Reported measurements

composition, source, Young's modulus [GPa]
"Ni (99.7% purity, 873 K)", lab-measured, 178
"Pb (annealed, 373 K)", lab-measured, 15.98
"SiC (F-43m, β, 298 K)", lab-measured, 475
Zr2SnC (211 MAX phase), lab-measured, 178
"Cr (film, sputtered)", lab-measured, 180
Al (along [100]), lab-measured, 62
MgO (rock salt), lab-measured, 300
"Cd (isotropic aggregate, 293 K)", lab-measured, 49.6
Ti (hexagonal), lab-measured, 106
"Fe (polycrystal, 99.9+% ingot iron)", lab-measured, 208
"Si3N4 (ceramic, sintered)", lab-measured, 294
"SiC (film, polycrystalline, (110)-texture columnar grains)", lab-measured, 349